Experimental results

| compound | hole mobility [cm²/(V s)], measured |
|---|---|
| InP (weak doping limit, 300 K) | 150 |
| YBa2Cu3O6.9 (5.5e+21 carriers per cm³, optimally doped, in the basal plane, Hall, 100 K) | 19 |
| InAs (F-43m, zincblende, 77 K) | 500 |
| Ge (doping 1e16 cm-3, 300 K) | 1500 |